Measured properties

formula & method & reflectance [%] \\
\hline
Pt (film, at 1500 nm) & experiment & 82 \\
HgSb4S8 (C2/c, at 580 nm, livingstonite, R1, minimum for polarised light) & experiment & 30 \\
NiSb (P63/mmc, at 600 nm, breithauptite, natural mineral, polished section, unpolarised, mean over grains) & experiment & 52 \\
Cu3Se2 (P-421m, at 580 nm, umangite, R2 of bireflectance pair) & experiment & 16 \\
FeAsS (at 580 nm, arsenopyrite, along b) & experiment & 53 \\
ZnCr2S4 (Fd-3m, at 580 nm, kalininite, spinel, natural mineral with minor Cu, V and Sb) & experiment & 35 \\
PbS (galena, approximate, visible light) & experiment & 43 \\
Al (film, at 800 nm, freshly evaporated mirror coating) & experiment & 86 \\
CoSbS (Pbca, at 400 nm, paracostibite, R2, natural mineral) & experiment & 48 \\
SnO2 (P42/mnm, at 420 nm, cassiterite, maximum) & experiment & 13 \\
FeAs2 (löllingite, green light, mean over orientations) & experiment & 57 \\
K (at 540 nm) & experiment & 92 \\